Reported measurements

As measured, K0.8Na0.2NbO3 ([001]C-poled, along [100]) is found to have a longitudinal speed of sound of 7860 m/s. As measured, C (Fd-3m, diamond) is found to have a longitudinal speed of sound of 18299 m/s.